CuAlS2 (I-42d, chalcopyrite) by measurement -> unit cell a = 5.312 Å, c = 10.42 Å
FeSbTe (arsenopyrite type, 298 K) by measurement -> unit cell a = 6.543 Å
CdSe (hexagonal) by measurement -> unit cell a = 4.3 Å, c = 7.02 Å
NiSe2 (Pa-3, pyrite) by measurement -> unit cell a = 5.951 Å
Cu2FeSnS4 (I-42m, stannite) by measurement -> unit cell a = 5.47 Å, c = 10.74 Å
MgCaSiO4 (monticellite) by measurement -> unit cell a = 4.815 Å, b = 11.08 Å, c = 6.37 Å
Ta4AlC3 (α, 413 MAX phase) by measurement -> unit cell a = 3.11 Å, c = 24.1 Å
SrTaO2N (I4/mcm, tetragonal perovskite) by measurement -> unit cell a = 5.702 Å, c = 8.054 Å
Yb2S3 (P63cm, ε) by measurement -> unit cell a = 6.772 Å, c = 18.28 Å
Ca3N2 (α, pseudotetragonal, pseudotetragonal cell) by measurement -> unit cell a = 3.56 Å, c = 4.12 Å
Mg0.56Zn0.44O (film, cubic, on quartz substrate) by measurement -> unit cell a = 4.25 Å
Bi2MoO6 (koechlinite, natural mineral) by measurement -> unit cell a = 5.5 Å, b = 16.24 Å, c = 5.49 Å